Reported measurements

Task: give the experimental result for La1.94Sr0.06CuO4.
Answer: superconducting temperature 12 K

Task: give the experimental result for BaFe1.914Pd0.086As2 (122-type).
Answer: superconducting temperature 18 K

Task: give the experimental result for Ba4C60 (body-centred orthorhombic).
Answer: superconducting temperature 6.7 K

Task: give the experimental result for YBa2Cu3O7 (polycrystal, orthorhombic, transition midpoint).
Answer: superconducting temperature 92 K

Task: give the experimental result for Ca0.88La0.12Fe(As0.9Sb0.1)2 (112-type, monoclinic).
Answer: superconducting temperature 47 K

Task: give the experimental result for PbMo6S8 (Chevrel phase).
Answer: superconducting temperature 12 K

Q: What superconducting temperature has been measured for W2Tc3?
A: 7.88 K.

Task: give the experimental result for Ti0.75Nb0.25 (polycrystal, bcc, cold-worked 99.9%).
Answer: superconducting temperature 7.2 K

Task: give the experimental result for YBa2Cu3O6.5 (Ortho II orthorhombic, oxygen deficiency x approximately 0.5).
Answer: superconducting temperature 60 K

Task: give the experimental result for HgBa2Ca4Cu5O12 (underdoped, outer CuO2 layers).
Answer: superconducting temperature 72 K

Task: give the experimental result for YBa2Cu3O7 (ceramic, onset, approximate; oxygen content not stated; sintered in CO2/O2).
Answer: superconducting temperature 90 K

Q: What superconducting temperature has been measured for Nb21Re16Zr20Hf23Ti20 (Im-3m, bcc, measured composition, nominally equimolar NbReZrHfTi)?
A: 5.3 K.

Q: What superconducting temperature has been measured for URu2Si2 (approximate)?
A: 1.5 K.

Q: What superconducting temperature has been measured for Nb (RRR = 100)?
A: 9.25 K.

Task: give the experimental result for Tl2Ba2CuO6 (Tl2201, maximum, at optimum oxygen content).
Answer: superconducting temperature 90 K

Q: What superconducting temperature has been measured for Mo (bcc)?
A: 0.95 K.

Q: What superconducting temperature has been measured for Ir?
A: 0.113 K.

Task: give the experimental result for Ti0.70V0.30.
Answer: superconducting temperature 6.14 K

Q: What superconducting temperature has been measured for ErRh1.1Sn3.6 (upper critical temperature, reentrant)?
A: 1.36 K.

Task: give the experimental result for Nb3Sn (Pm-3n, film, A15, as-deposited, evaporated).
Answer: superconducting temperature 17.88 K

Task: give the experimental result for NbN0.7C0.3 (Fm-3m, NaCl type (B1)).
Answer: superconducting temperature 17 K

Q: What superconducting temperature has been measured for Tl2(Ba0.75Sr0.25)2Ca2Cu3O10 (I4/mmm, ceramic, Tl-2223, zero resistivity; nominal formula, Tl content 1.85)?
A: 114 K.

Task: give the experimental result for Bi2Sr2CaCu2O8 (nominal oxygen content).
Answer: superconducting temperature 92 K

Q: What superconducting temperature has been measured for CW2 (L3')?
A: 2.74 K.

Task: give the experimental result for YBa2Cu3O6.9 (ceramic, orthorhombic perovskite).
Answer: superconducting temperature 93 K

Q: What superconducting temperature has been measured for Li3Ca2C6 (stage 1)?
A: 11.15 K.

Task: give the experimental result for MgB2 (film, MBE-grown on ZnO (0001) without buffer layer).
Answer: superconducting temperature 33 K

Q: What superconducting temperature has been measured for Bi2Sr2Ca2Cu3O10 (triple CuO2 layer (2223), approximate, depends on oxygen content)?
A: 110 K.

Q: What superconducting temperature has been measured for Ir2Y?
A: 1.61 K.

Task: give the experimental result for Hg0.7Cr0.3Sr2CuO4.6 (polycrystal, 1201, onset, nominal composition, synthesised at 6 GPa).
Answer: superconducting temperature 60 K

Task: give the experimental result for GdBa2Cu3O7 (Pmmm, 123, maximum Tc; O7-delta).
Answer: superconducting temperature 95 K

Task: give the experimental result for NbN.
Answer: superconducting temperature 17 K